{"formula": "Sb (rhombohedral, 293 K)", "source": "lab-measured", "resistivity [μΩ cm]": 42}
{"formula": "Ni (99.6% pure, 293 K)", "source": "lab-measured", "resistivity [μΩ cm]": 9.5}
{"formula": "Rh (fcc, 273 K)", "source": "lab-measured", "resistivity [μΩ cm]": 4.33}
{"formula": "Fe0.737Si0.164Al0.099 (298 K)", "source": "lab-measured", "resistivity [μΩ cm]": 81}
{"formula": "Al (293 K)", "source": "lab-measured", "resistivity [μΩ cm]": 2.61}
{"formula": "Au (film, Au layer in FePt/Au device, 298 K)", "source": "lab-measured", "resistivity [μΩ cm]": 2.7}
{"formula": "Al (polycrystal, 99.99% pure, commercial, 293 K)", "source": "lab-measured", "resistivity [μΩ cm]": 2.53}
{"formula": "Hg (solid, not corrected for thermal expansion, slightly too high, along c, 227.65 K)", "source": "lab-measured", "resistivity [μΩ cm]": 17.75}